Values from experiment

As measured, Si (for Al) is found to have a diffusion prefactor D0 of 1.8 cm²/s.

Ni0.87Cr0.13 (for Cr, 1223 to 1473 K) was studied experimentally, and its diffusion prefactor D0 equals 0.037 cm²/s.

As measured, Ce (δ, for Au, 999 to 1047 K) is found to have a diffusion prefactor D0 of 0.095 cm²/s.

As measured, Fe (Fm-3m, austenite (gamma, fcc), for Fe, 1183 to 1673 K) is found to have a diffusion prefactor D0 of 0.89 cm²/s.

As measured, Si (neutral-vacancy component, for Sb) is found to have a diffusion prefactor D0 of 0.21 cm²/s.

Pb (for Cd, 423 to 603 K) was studied experimentally, and its diffusion prefactor D0 equals 0.405 cm²/s.

Fe (polycrystal, α, for P, 1133 to 1173 K) was studied experimentally, and its diffusion prefactor D0 equals 2.9 cm²/s.

As measured, Si (interstitial diffusion, for Au) is found to have a diffusion prefactor D0 of 0.00024 cm²/s.